Measured properties

By experiment, one obtains for Ag3InF6 (cryolite type) a unit cell of a = 5.934 Å, b = 6.094 Å, c = 8.514 Å.
Measurements on Fe2(NiO)2(BO3)2 (warwickite type) yield a unit cell of a = 9.141 Å, b = 9.351 Å, c = 3.047 Å.
By experiment, one obtains for Ni12.5Al7.0Si4.5O32 (phase III, β-Co2SiO4 type) a unit cell of a = 5.665 Å, b = 11.455 Å, c = 8.101 Å.
By experiment, one obtains for K2Pb(OH)6 (R-3) a unit cell of a = 6.621 Å, c = 12.975 Å.
By experiment, one obtains for NdCo4B4 (P42/n, NdCo4B4 type) a unit cell of a = 7.07 Å, c = 3.822 Å.
Measurements on CaMg(AsO4)(OH)(H2O)5 (camgasite) yield a unit cell of a = 9.18 Å, b = 7.63 Å, c = 16.27 Å.
Measurements on ErRhIn yield a unit cell of a = 7.461 Å, c = 3.837 Å.
Measurements on InSb (diamond-like) yield a unit cell of a = 6.479 Å.
By experiment, one obtains for FeBr3 (hexagonal axes of rhombohedral cell) a unit cell of a = 6.42 Å, c = 18.4 Å.
By experiment, one obtains for Yb5S(SiO4)3 (hexagonal) a unit cell of a = 9.724 Å, c = 6.485 Å.
By experiment, one obtains for As2S3 (orpiment) a unit cell of a = 11.46 Å, b = 9.59 Å, c = 4.24 Å.
By experiment, one obtains for TiAl3 (I4/mmm, TiAl3 type (DO22)) a unit cell of a = 3.85 Å, c = 8.6 Å.
By experiment, one obtains for NpAs2 (P4/nmm, ZrSiS type) a unit cell of a = 3.962 Å, c = 8.115 Å.
By experiment, one obtains for CdSb (CdSb type) a unit cell of a = 6.471 Å, b = 8.253 Å, c = 8.526 Å.
Measurements on Rb (Im-3m, bcc) yield a unit cell of a = 5.63 Å.
Measurements on NbO (B1 with vacancy ordering) yield a unit cell of a = 4.211 Å.
Measurements on GeSe0.775Te0.225 (hexagonal, 582 K) yield a unit cell of a = 3.822 Å, c = 15.67 Å.
Measurements on Fe1.6Mo6S8 (triclinic) yield a unit cell of a = 6.464 Å, b = 6.473 Å, c = 6.501 Å.
By experiment, one obtains for Sr2Co2O5 (brownmillerite) a unit cell of a = 15.745 Å.
By experiment, one obtains for ZnFe2O4 (Fd-3m, normal spinel, 298 K) a unit cell of a = 8.44 Å.
Measurements on Ar (fcc, 0 K) yield a unit cell of a = 5.311 Å.
By experiment, one obtains for Ca3SiO5 (M3, alite, monoclinic superstructure cell) a unit cell of a = 33.108 Å, b = 7.036 Å, c = 18.521 Å.
By experiment, one obtains for Mg2Al4Si5O18 (α-cordierite) a unit cell of a = 9.67 Å, b = 17.03 Å, c = 9.35 Å.
Measurements on V0.5Ti0.45Ta0.05 (β, bcc) yield a unit cell of a = 3.152 Å.
Measurements on Ni50Mn25Ga21Fe4 (Fm-3m, polycrystal, L2_1 austenite, as-spun fibre, nominal composition, 298 K) yield a unit cell of a = 5.828 Å.
Measurements on (NH4)2NaBi(NO2)6 yield a unit cell of a = 10.99 Å.
Measurements on LiFePO4 (olivine) yield a unit cell of a = 10.324 Å, b = 6.008 Å, c = 4.694 Å.
Measurements on HoPO4 (I41/amd, tetragonal) yield a unit cell of a = 6.882 Å, c = 6.025 Å.
Measurements on Tl3.4Zn4.3Al12Si12O48 (Pm-3m, zeolite A) yield a unit cell of a = 12.1 Å.
By experiment, one obtains for Pb4Sb6S13 (robinsonite, triclinic cell) a unit cell of a = 16.56 Å, b = 17.69 Å, c = 3.98 Å.
Measurements on Mg2GeO4 (olivine) yield a unit cell of a = 4.915 Å, b = 10.295 Å, c = 6.02 Å.
Measurements on Al2O3 (sapphire) yield a unit cell of a = 4.759 Å.